Laboratory data

ZnS (F-43m, zinc blende, 300 K) | lab-measured | unit cell a = 5.42 Å
Si2Te3 (hexagonal superstructure cell) | lab-measured | unit cell a = 7.422 Å
Pa (Im-3m, β, bcc, phase stable above 1170 C) | lab-measured | unit cell a = 3.81 Å
MoN (hexagonal) | lab-measured | unit cell a = 5.737 Å, c = 5.619 Å
YFeO3 (GdFeO3 type) | lab-measured | unit cell a = 5.302 Å, b = 5.589 Å, c = 7.622 Å
AgCuSe (high-temperature cubic (fcc chalcogen lattice), superionic phase, above 473 K) | lab-measured | unit cell a = 6.08 Å
(NH4)4(H2B2P4O16) (tetragonal) | lab-measured | unit cell a = 7.239 Å, c = 14.87 Å
MgNiSb | lab-measured | unit cell a = 6.04 Å
CuGaSe2 (I-42d, chalcopyrite) | lab-measured | unit cell a = 5.59 Å, c = 10.974 Å
NbO (Pm-3m, NbO type, 300 K) | lab-measured | unit cell a = 4.21 Å
CaCuO2 (tetragonal) | lab-measured | unit cell a = 3.85 Å, c = 3.16 Å
Pa (I4/mmm, Pa type (Aa), tetragonal) | lab-measured | unit cell a = 3.94 Å, c = 3.244 Å
AgGaGe2Se6 (orthorhombic γ-phase) | lab-measured | unit cell b = 23.905 Å
Al2SiO4F2 (topaz, natural mineral, some OH replacing F) | lab-measured | unit cell a = 8.394 Å, b = 8.792 Å, c = 4.649 Å
CeNi2Ge2 (I4/mmm, CeGa2Al2 (BaAl4) type) | lab-measured | unit cell a = 4.15 Å, c = 9.84 Å
Co2FeAl (Fm-3m, L2_1) | lab-measured | unit cell a = 5.73 Å